[measured] Cu6SnMoS8 (hemusite, calculated from X-ray cell): density = 4.5 g/cm³
[measured] Mg1.9V3O8 (monoclinic, observed density): density = 3.4 g/cm³
[measured] K2PtCl6: density = 3.5 g/cm³
[measured] Au (cubic): density = 19 g/cm³
[measured] Ni3(AsO4)2 (P21/c, xanthiosite, measured specific gravity): density = 5.4 g/cm³
[measured] Cu0.647Zn0.353 (polycrystal, α (fcc), nominal composition, converted from wt% Zn): density = 8.4 g/cm³
[measured] Nb: density = 8.6 g/cm³
[measured] U (bcc, high-temperature phase): density = 18 g/cm³
[measured] TaP2: density = 8.5 g/cm³
[measured] Bi4(SiO4)3 (I-43d, eulytine, X-ray density from cell): density = 6.8 g/cm³
[measured] IBr (orthorhombic, 279 K): density = 4.4 g/cm³
[measured] SnS: density = 5.2 g/cm³
[measured] As2S3 (orpiment): density = 3.5 g/cm³
[measured] MnMoO4 (C2/m, α, 297 K): density = 4 g/cm³
[measured] Nd (β, cubic): density = 6.8 g/cm³
[measured] Al2SiO5 (sillimanite, approximate, natural mineral): density = 3.2 g/cm³
[measured] Pb(OH)Cl (laurionite, specific gravity of mineral, 298 K): density = 6.2 g/cm³
[measured] Ca2Al(AlSi3O10)(OH)2 (prehnite, specific gravity): density = 2.9 g/cm³
[measured] (Sm0.25La0.75)2Zr2O7 (ceramic, pyrochlore, theoretical density from XRD cell): density = 6.2 g/cm³
[measured] SiO2 (high cristobalite (cubic), high-temperature phase, stable 1470-1713 C): density = 2.2 g/cm³
[measured] (NaAlSiO4)6(SiO2)1.08(Na2O)0.57(H2O)4.05 (P3, powder, cancrinite, X-ray density): density = 2.3 g/cm³
[measured] Al7BSi3O18 (dumortierite): density = 3.3 g/cm³
[measured] Cs2S (Pnma): density = 4.2 g/cm³
[measured] NiTe (P63/mmc, powder, NiAs type): density = 8.1 g/cm³